{"formula": "CuI (F-43m, sphalerite, 300 K)", "source": "experimental", "unit cell": "a = 6.052 Å"}